MnBi (P63/mmc, film, NiAs type, low temperature phase, non-oriented, annealed at 350 C) by measurement -> unit cell a = 4.28 Å, c = 6.11 Å